## K2RbC60 (powder, fcc, nominal composition)
Measured results
unit cell: a = 14.299 Å

## LaH3 (Fm-3m, BiF3 type)
Measured results
unit cell: a = 5.6 Å

## YbIn2Te4 (hexagonal)
Measured results
unit cell: a = 13.2 Å, c = 6.17 Å

## ZrS2
Measured results
unit cell: c = 5.83 Å

## PuO (Fm-3m, rock salt (B1))
Measured results
unit cell: a = 4.948 Å

## Al2O3 (γ, described as tetragonal)
Measured results
unit cell: a = 8.01 Å

## K3AgSn3Se8 (tetragonal)
Measured results
unit cell: a = 8.096 Å, c = 13.384 Å

## Tl4PbS3 (α, tetragonal)
Measured results
unit cell: a = 8.346 Å, c = 12.526 Å

## DySb (Fm-3m, NaCl type)
Measured results
unit cell: a = 6.154 Å

## NiSO4(H2O) (powder, monoclinic, A2/a setting, 293 K)
Measured results
unit cell: a = 7.398 Å, b = 7.591 Å, c = 6.831 Å

## PbO (massicot, orthorhombic)
Measured results
unit cell: a = 5.48 Å, b = 4.74 Å, c = 5.88 Å

## ThAs (Fm-3m, rock-salt)
Measured results
unit cell: a = 5.97 Å

## NaO2 (cubic (II), below -50 C)
Measured results
unit cell: a = 5.46 Å

## CoBr2(H2O)6 (CoCl2·6H2O type, 298 K)
Measured results
unit cell: a = 11.029 Å, b = 7.178 Å, c = 6.908 Å

## Ba8NiTa6O24 (P63cm, 8H perovskite)
Measured results
unit cell: a = 10.075 Å, c = 19.012 Å

## NaIn(WO4)2
Measured results
unit cell: a = 10.077 Å, b = 5.808 Å, c = 5.027 Å